Values from experiment

[experimental] KBi6.33S10: unit cell = a = 24.05 Å, b = 4.1 Å, c = 19.44 Å